Measured properties

LiNbO3 (at 450 nm) by measurement -> birefringence 0.1049
Na3AlF6 (at 589 nm, cryolite, monoclinic, maximum birefringence) by measurement -> birefringence 0.001
BaTiSi3O9 (at 589 nm, benitoite) by measurement -> birefringence 0.048
CaMgSi2O6 (at 589 nm, diopside) by measurement -> birefringence 0.031
LiNbO3 (R3c, at 633 nm, approximate) by measurement -> birefringence 0.08
BaTiSi3O9 (P-6c2, benitoite) by measurement -> birefringence 0.047
SnO2 (cassiterite (tetragonal)) by measurement -> birefringence 0.096
Al2O3 (R-3c, corundum) by measurement -> birefringence 0.01